formula & method & effective paramagnetic moment [μB] \\
\hline
ZnMn2O4 (spinel, for Mn) & experiment & 4.7 \\
MnCr2S4 (average over Mn and Cr atoms) & experiment & 4.5 \\
Co0.05Mg0.95Al2O4 (Fd-3m, spinel, quenched from 1473 K, for Co) & experiment & 4.6 \\
(NH4)2Ni(SO4)2(H2O)6 (from 290 K susceptibility assuming Curie law, corrected for diamagnetism and TIP, for Ni, 290 K) & experiment & 3.1 \\
Gd3Ni7B2 (P63/mmc, for Gd) & experiment & 7.6 \\
Mn0.25TaS2 (fit below 650-700 K, for Mn) & experiment & 5.3 \\
TbNi2B2C (for Tb, along a) & experiment & 9.7 \\
ReCl4 (Curie-Weiss fit, for Re, 90 to 300 K) & experiment & 1.5 \\
CeAg2Sn2 (for Ce) & experiment & 1.7 \\
Co (for Co, 1503 to 1723 K) & experiment & 3.1 \\
CuSO4(H2O)5 (parallel to tetragonal axis of crystalline field at Cu, for Cu) & experiment & 2.1 \\
Co0.561Ga0.439 (per Co atom on Ga site, slow-cooled, for Co) & experiment & 5.1 \\